TmCu4Al (P6/mmm, CaCu5 type, for Tm) by measurement -> effective paramagnetic moment 7.57 μB
OsI2 (amorphous, at room temperature, not Curie-Weiss fit, for Os, 298 K) by measurement -> effective paramagnetic moment 0.6 μB
TcCl4 (crude Curie-Weiss fit to three higher-temperature points, for Tc) by measurement -> effective paramagnetic moment 3.14 μB
YCo3CuB (for Co) by measurement -> effective paramagnetic moment 1.83 μB
GdAl (for Gd) by measurement -> effective paramagnetic moment 8.15 μB
GdRhPb (P-62m, ZrNiAl type, Curie-Weiss fit above 50 K, 0.1 T, for Gd, along a) by measurement -> effective paramagnetic moment 8.06 μB
OsI2 (amorphous, for Os) by measurement -> effective paramagnetic moment 0.6 μB
Dy (apparent moment at ordinary temperatures, for Dy) by measurement -> effective paramagnetic moment 10.67 μB
DyNiSb (for Dy) by measurement -> effective paramagnetic moment 10.6 μB
EuFe4P12 (Im-3, filled skutterudite, for Eu) by measurement -> effective paramagnetic moment 6.2 μB
Dy2S3 (α, for Dy) by measurement -> effective paramagnetic moment 10.8 μB
MnAs0.88P0.12 (Pnma, MnP type, Curie-Weiss fit below 335 K, low-spin state, for Mn) by measurement -> effective paramagnetic moment 2.2 μB